Measured properties

Q: What hyperfine field has been measured for Fe2O3 (powder, ε, orthorhombic, Fe4 site, for Fe, 298 K)?
A: 26 T.

Q: What hyperfine field has been measured for Fe2O3 (hematite, natural hematite in soil, average field, for Fe, 298 K)?
A: 51 T.

Q: What hyperfine field has been measured for Gd3Ni7B2 (4(f) site, for Gd)?
A: 11.5 T.

Task: give the experimental result for Fe3Pd97 (disordered alloy, low-temperature saturation value, composition approximate, for Fe).
Answer: hyperfine field 31.4 T

Q: What hyperfine field has been measured for Fe (for Fe, 0 K)?
A: 34.2 T.

Task: give the experimental result for FeOOH (Pnma, goethite (α), for Fe, 4.2 K).
Answer: hyperfine field 50.6 T

Q: What hyperfine field has been measured for Fe2.91Sn0.09O4 (powder, spinel, octahedral B2 site near Sn, 55 nm particles, for Fe, 78 K)?
A: 45.1 T.

Q: What hyperfine field has been measured for Fe2MnAl (fct disordered, average of field distribution; sample also contains L21 phase, for Fe, 80 K)?
A: 17.6 T.

Task: give the experimental result for Fe3O4 (dilute 99Ru impurity, octahedral B site, for Ru, 5 K).
Answer: hyperfine field 14.5 T

Task: give the experimental result for Fe4N (Pm-3m, powder, γ' perovskite-type, FeI site, for Fe, 4.2 K).
Answer: hyperfine field 36.7 T

Q: What hyperfine field has been measured for Fe3O4 (spinel, octahedral Fe2.5+, 46% component, for Fe, 310 K)?
A: 45.7 T.

Task: give the experimental result for Fe0.83Si0.17 (Fe with 3 Si nearest neighbours, for Fe).
Answer: hyperfine field 24.3 T

Q: What hyperfine field has been measured for Gd3Fe62B14 (subspectrum Fe2, site not assigned, multiphase sample, for Fe, 300 K)?
A: 21 T.

Task: give the experimental result for Fe2O3 (maghemite, tetrahedral A site, well crystallized, for Fe, 4 K).
Answer: hyperfine field 52 T

Task: give the experimental result for FeF3 (for Fe, 4.2 K).
Answer: hyperfine field 62 T

Q: What hyperfine field has been measured for Fe3P (powder, tetragonal, FeII site, ball-milled multiphase powder, for Fe)?
A: 16.5 T.

Task: give the experimental result for Fe0.81Ga0.19 (D0_3, mean field, intermediate site with Fe neighbours replacing Ga, for Fe, 298 K).
Answer: hyperfine field 25.8 T

Q: What hyperfine field has been measured for Fe2O3 (R-3c, powder, hematite, unshocked starting powder mixed with ZnO, for Fe, 298 K)?
A: 51.63 T.

Task: give the experimental result for Gd (at dilute Sn-119 impurity, about 0.5 at.% Sn, for Sn, 4.5 K).
Answer: hyperfine field 32.3 T

Task: give the experimental result for Ca0.5La0.5FeO2.618 (powder, perovskite, octahedral Fe3+, S=5/2, first component, for Fe).
Answer: hyperfine field 51.3 T

Task: give the experimental result for Fe0.94Si0.06 (Fe with 3 Si nearest neighbours, mechanically polished surface, for Fe, 298 K).
Answer: hyperfine field 23 T

Task: give the experimental result for NiFe3 (for Ni, 1.4 K).
Answer: hyperfine field 16.7 T

Task: give the experimental result for Fe2TiO4 (B site, for Fe, 16 K).
Answer: hyperfine field 22 T

Task: give the experimental result for Fe0.9Cu0.1 (bcc, average over distribution, nanocrystalline metastable alloy, for Fe, 78 K).
Answer: hyperfine field 33.63 T